Laboratory data

Fe70Pd10B20 (amorphous, total moment divided by Fe atoms, 4.2 K) | measured | saturation moment per atom 1.56 μB
YFe2H4 (nominal hydrogen content, 4.2 K) | measured | saturation moment per atom 0.523 μB
NpOs2 | measured | saturation moment per atom 0.13 μB
Gd2Co14B (4.2 K) | measured | saturation moment per atom 0.315 μB
Ni (from saturation magnetisation at 0 K, 0 K) | measured | saturation moment per atom 0.6 μB
Mn2TiO4 (β) | measured | saturation moment per atom 0.071 μB
Ni0.9634Si0.0366 (solid solution, from saturation magnetisation at 0 K, 0 K) | measured | saturation moment per atom 0.48 μB
Ni0.964Ta0.036 (extrapolated to 0 K) | measured | saturation moment per atom 0.41 μB
GdCo4B | measured | saturation moment per atom 0.542 μB
CrCl3 (monolayer, MBE-grown monolayer, 3.5 K) | measured | saturation moment per atom 0.725 μB
CoCr0.25Ga0.75 (quenched, 0 K) | measured | saturation moment per atom 0.35 μB
HoOs2 (P63/mmc, C14) | measured | saturation moment per atom 2 μB